[lab-measured] GdSi2 (approximate, 293 K): thermal conductivity = 6.1 W/(m K)
[lab-measured] Pt (Fm-3m, fcc, 293 K): thermal conductivity = 70 W/(m K)
[lab-measured] Y3Al5O12 (201 K): thermal conductivity = 18 W/(m K)
[lab-measured] Al2O3 (hexagonal, 373 K): thermal conductivity = 29 W/(m K)
[lab-measured] Ba3ZnTa2O9 (ceramic, complex perovskite): thermal conductivity = 3.9 W/(m K)
[lab-measured] Dy (293 K): thermal conductivity = 10 W/(m K)
[lab-measured] Cr7C3 (293 K): thermal conductivity = 15 W/(m K)
[lab-measured] Mo0.969Nb0.031 (3 wt% Nb, 1773 K): thermal conductivity = 105 W/(m K)
[lab-measured] AgTlTe (298 K): thermal conductivity = 0.22 W/(m K)
[lab-measured] BaGa2Sb2: thermal conductivity = 1.3 W/(m K)
[lab-measured] HgCl2 (polycrystal, pressed at 8000 atm, 273 K): thermal conductivity = 1.3 W/(m K)
[lab-measured] PbTe (polycrystal, 1.5e+18 carriers per cm³, total, p-type, undoped, spark plasma sintered, 100 nm to 1 um grains, 95% dense, 298 K): thermal conductivity = 2.5 W/(m K)
[lab-measured] Ag6Ge10P12 (lattice part, approximate value, 300 K): thermal conductivity = 1.2 W/(m K)
[lab-measured] Be (polycrystal, I-70A grade, slight BeO content): thermal conductivity = 194 W/(m K)
[lab-measured] SiO2 (amorphous, vitreous, 400 K): thermal conductivity = 1.5 W/(m K)
[lab-measured] AgGaS2: thermal conductivity = 1.4 W/(m K)